- B (R-3m, α-rhombohedral): hole mobility (experimental) 120 cm²/(V s)
- SnSe (polycrystal, 1.9e+17 carriers per cm³, undoped, ball-milled 20 h, sintered 0.5 h, Hall): hole mobility (experimental) 1.16 cm²/(V s)
- Al0.3Ga0.7As (film, 1e+16 carriers per cm³, p-type, unintentionally doped, MOVPE at 720 C, 77 K): hole mobility (experimental) 400 cm²/(V s)
- GaAs (film, 6.5e+16 carriers per cm³, p-type, Mn-doped, MBE layer, Hall, 300 K): hole mobility (experimental) 320 cm²/(V s)
- Sn0.926Mn0.074Te (3.3e+20 carriers per cm³, p-type, low temperature (1.5-20 K)): hole mobility (experimental) 90 cm²/(V s)
- GaSb (film, p-type, single-crystal MBE film on GaAs, carriers 4-6e16 per cm3, 300 K): hole mobility (experimental) 670 cm²/(V s)
- CdSb (300 K): hole mobility (experimental) 400 cm²/(V s)
- MnO (1273 K): hole mobility (experimental) 0.17 cm²/(V s)